Values from experiment

In the laboratory, GaAs (2e+16 carriers per cm³, n-type, carrier density at 77 K, 80 K) shows a thermal conductivity of 270 W/(m K).

According to lab measurements, CaWO4 has a thermal conductivity of 4.6 W/(m K).

According to lab measurements, Al6Si2O13 (ceramic, mullite, bulk density 3.17 g/cm3) has a thermal conductivity of 6.9 W/(m K).

According to lab measurements, Al (673 K) has a thermal conductivity of 226 W/(m K).

According to lab measurements, Ti (approximate value, 300 K) has a thermal conductivity of 20 W/(m K).

In the laboratory, Ge (100 K) shows a thermal conductivity of 232 W/(m K).

According to lab measurements, SiC (P63mc, 4H, 300 K) has a thermal conductivity of 270 W/(m K).

According to lab measurements, SiC (single crystal or low-porosity sintered, 1273 K) has a thermal conductivity of 80.3 W/(m K).

According to lab measurements, Co0.98Ni0.02SbS (polycrystal, lattice part, nanostructured, 298 K) has a thermal conductivity of 6.3 W/(m K).

In the laboratory, SrTiO3 (cubic, 300 K) shows a thermal conductivity of 11.2 W/(m K).

According to lab measurements, NiO (at theoretical density, 873 K) has a thermal conductivity of 5.69 W/(m K).

According to lab measurements, AlN (hexagonal, 250 K) has a thermal conductivity of 500 W/(m K).

In the laboratory, Ag (highest purity, 293 K) shows a thermal conductivity of 419 W/(m K).

According to lab measurements, Sr (150 K) has a thermal conductivity of 45 W/(m K).

In the laboratory, (LaS)1.197NbS2 (polycrystal, lattice part, in-plane direction of sintered sample, in the basal plane, 950 K) shows a thermal conductivity of 0.9 W/(m K).

According to lab measurements, InP (500 K) has a thermal conductivity of 32 W/(m K).

According to lab measurements, SrF2 (Fm-3m, 300 K) has a thermal conductivity of 8.3 W/(m K).

According to lab measurements, C (Fd-3m, diamond, type IIa natural, approximate, 293 K) has a thermal conductivity of 2100 W/(m K).

In the laboratory, Al6Si2O13 (ceramic, mullite, 373 K) shows a thermal conductivity of 6.28 W/(m K).

In the laboratory, CaSO4(H2O)2 (gypsum, approximate value at ordinary temperature, 298 K) shows a thermal conductivity of 1.3 W/(m K).

In the laboratory, Mg (highest-purity specimen, 300 K) shows a thermal conductivity of 156 W/(m K).

In the laboratory, MgO (ceramic, rough value, 673 K) shows a thermal conductivity of 18 W/(m K).

In the laboratory, Mo2B5 (ceramic, pressed and sintered, 298 K) shows a thermal conductivity of 27 W/(m K).

In the laboratory, Ni (fcc, 373 K) shows a thermal conductivity of 82.9 W/(m K).